Fe0.938Si0.062 (3.2 wt% Si, grain-oriented alloy, along [100]) by measurement -> saturation magnetostriction 23 10⁻⁶
Fe0.984Ti0.016 (along [100], 293 K) by measurement -> saturation magnetostriction 18 10⁻⁶
Co75Si15B10 (amorphous) by measurement -> saturation magnetostriction -3.5 10⁻⁶
CoFe2O4 (spinel, 298 K) by measurement -> saturation magnetostriction -110 10⁻⁶
Fe50Co48V2 by measurement -> saturation magnetostriction 70 10⁻⁶
Fe (Im-3m, bcc, along [100]) by measurement -> saturation magnetostriction 20 10⁻⁶
Co (polycrystal, 298 K) by measurement -> saturation magnetostriction -62 10⁻⁶
Ni (fcc, along [111]) by measurement -> saturation magnetostriction -26 10⁻⁶
Ni0.386Fe0.614 (furnace cooled, more nearly disordered, along [100], 298 K) by measurement -> saturation magnetostriction -9.5 10⁻⁶
Fe0.976Ti0.024 (along [100], 293 K) by measurement -> saturation magnetostriction 15 10⁻⁶
Ni71.3Co0.4Cu28.1 (polycrystal, 290 K) by measurement -> saturation magnetostriction -3.2 10⁻⁶
CoFe2O4 (spinel, along [100], 298 K) by measurement -> saturation magnetostriction -600 10⁻⁶
Co0.8Fe2.2O4 (cubic, along [111]) by measurement -> saturation magnetostriction 120 10⁻⁶
Fe3O4 (spinel) by measurement -> saturation magnetostriction 41 10⁻⁶
Ni (polycrystal, longitudinal, average of several determinations) by measurement -> saturation magnetostriction -33 10⁻⁶